Values from experiment

## Cd(OH)2 (P-3m1, β, 288 K)
Experimental results
density: 4790 kg/m³

## Pt0.779Rh0.221 (13 wt% Rh)
Experimental results
density: 19610 kg/m³

## Sn (β, white, 298 K)
Experimental results
density: 7298 kg/m³

## Ca(NO3)2(H2O)4
Experimental results
density: 1850 kg/m³

## Cu (commercially pure)
Experimental results
density: 8930 kg/m³

## NiAs (P63/mmc, niccolite)
Experimental results
density: 7780 kg/m³

## Bi2Se3
Experimental results
density: 7500 kg/m³

## Co
Experimental results
density: 8907 kg/m³

## Mg (approximate value)
Experimental results
density: 1700 kg/m³

## Mg (solid at melting point)
Experimental results
density: 1642 kg/m³

## La (polycrystal, 300 K)
Experimental results
density: 6187 kg/m³

## Sc (polycrystal, 600 K)
Experimental results
density: 2970 kg/m³

## SiO2 (amorphous, film, PECVD TEOS glass on GaAs)
Experimental results
density: 2200 kg/m³

## CoSO4(H2O)7 (298 K)
Experimental results
density: 1948 kg/m³

## Cu (approximate engineering value, 293 K)
Experimental results
density: 8960 kg/m³

## Au (600 K)
Experimental results
density: 19020 kg/m³

## Ne (solid)
Experimental results
density: 1444 kg/m³

## CsCl
Experimental results
density: 3983 kg/m³

## ZrO2 (pure, unstabilised, 373 K)
Experimental results
density: 5680 kg/m³

## Cu (273 K)
Experimental results
density: 8938 kg/m³

## Zn (500 K)
Experimental results
density: 7000 kg/m³

## Zr0.91Ce0.09O2 (P42/nmc, ceramic, tetragonal, X-ray density, 298 K)
Experimental results
density: 6188.7 kg/m³

## H2O (ice, 273 K)
Experimental results
density: 917.6 kg/m³

## SiO2 (amorphous, fused silica, 298 K)
Experimental results
density: 2201 kg/m³